The forbidden gap is 1.02 eV for CuInSe2, 0.1 eV for Ba4In8Sb16, 0 eV for In3Sn and 0 eV for La3InO.